Laboratory data

Measurements on CuCl (weighted average over directions) yield an electron mass of 0.43 m_e.

By experiment, one obtains for InSb (n-type, band edge) an electron mass of 0.01359 m_e.